As measured, Nd2Fe11.96Si2.04B (P42/mnm, 8j2 site, for Fe, 8 K) is found to have an ordered moment of 3.1 μB.
As measured, NaMnP (P4/nmm, PbFCl type, extrapolated to 0 K, for Mn) is found to have an ordered moment of 3.65 μB.
As measured, UNi2Al3 (incommensurate order, for U) is found to have an ordered moment of 0.2 μB.
As measured, BaMnO3 (P63/mmc, hexagonal, for Mn, 1.8 K) is found to have an ordered moment of 3 μB.